Measured properties

## K (initial density of shock-compression sample)
Measured results
density: 0.86 g/cm³

## U (β, 1045 K)
Measured results
density: 18.07 g/cm³

## BeAl2O4 (chrysoberyl, natural gem, typical specific gravity)
Measured results
density: 3.73 g/cm³

## MgSe (Fm-3m, rock salt)
Measured results
density: 4.2 g/cm³

## TiO2 (Pbca, brookite, 298 K)
Measured results
density: 4.105 g/cm³

## FeS
Measured results
density: 4.62 g/cm³

## Fe (α, bcc, 293 K)
Measured results
density: 7.85 g/cm³

## RbIO3 (P21/m, monoclinic)
Measured results
density: 4.47 g/cm³

## Te2O5 (P21)
Measured results
density: 5.69 g/cm³

## CsBO2 (cubic, approximate)
Measured results
density: 3.7 g/cm³

## As (R-3m, specific gravity of mineral)
Measured results
density: 5.7 g/cm³

## Ag3Pb6Sb11S24 (ramdohrite, monoclinic, calculated from X-ray cell)
Measured results
density: 5.543 g/cm³

## Be (polycrystal, commercial grade I-70A)
Measured results
density: 1.85 g/cm³

## Y3Al5O12 (Ia-3d, garnet, lightly Cr4+-doped)
Measured results
density: 4.56 g/cm³

## Bi2Te2S (R-3m, tetradymite)
Measured results
density: 7.3 g/cm³

## Zr2Be17
Measured results
density: 3.081 g/cm³

## LiAlSi2O6 (C2/c, spodumene)
Measured results
density: 3.18 g/cm³

## SeO3
Measured results
density: 3.44 g/cm³

## Na2Pt(CN)4(H2O)3 (triclinic)
Measured results
density: 2.646 g/cm³

## Pb9Sb22S42 (zinkenite)
Measured results
density: 5.34 g/cm³

## CaMg(UO2)(CO3)3(H2O)12 (swartzite, calculated from X-ray cell)
Measured results
density: 2.32 g/cm³

## KNaZrSi3O9(H2O)2 (Pna21, georgechaoite, calculated from X-ray cell)
Measured results
density: 2.69 g/cm³

## Cu (commercially pure wrought copper, C10100-C10300, 293 K)
Measured results
density: 8.94 g/cm³

## Cu5LuSe4 (hexagonal)
Measured results
density: 6.7 g/cm³